Values from experiment

| compound | ferroelectric Curie temperature [°C], experimental |
|---|---|
| PbZr0.54Ti0.46O3 (ceramic, undoped, tetragonal to cubic transition, approximate) | 370 |
| BaZr0.15Ti0.85O3 (ceramic, temperature of permittivity maximum at 1 kHz) | 67 |
| LiNbO3 | 1230 |
| Ba0.9Sr0.1TiO3 | 85 |
| Pb(Mg0.33Nb0.67)O3 | -12 |
| Pb(Mg0.3333Nb0.6667)0.67Ti0.33O3 | 155 |
| RbTiOPO4 (approximate) | 810 |
| PbNb2O6 (ceramic, about 96% dense, sintered at 1250 C) | 540 |
| LiNbO3 (congruent-grown) | 1145 |
| KNbO3 (ceramic, perovskite, tetragonal-cubic transition) | 415 |
| Ba0.67Sr0.33TiO3 (ceramic) | 25 |
| Pb5Ge2SiO11 (grown by glass remelting) | 45 |